{"formula": "CdTe (film, direct, sputter-deposited polycrystalline film, optical absorption)", "source": "measured", "optical gap [eV]": 1.55}
{"formula": "SnO2 (P42/mnm, film, rutile, direct allowed, undoped sol-gel film, Tauc plot)", "source": "measured", "optical gap [eV]": 3.64}
{"formula": "OsP2 (ceramic, approximate, sintered sample, diffuse reflectance, 298 K)", "source": "measured", "optical gap [eV]": 1.2}
{"formula": "Si (amorphous, film, approximate; r.f. sputtered in 20 mTorr Ar at about 300 C, no fluorine added, unhydrogenated, Tauc plot)", "source": "measured", "optical gap [eV]": 1.4}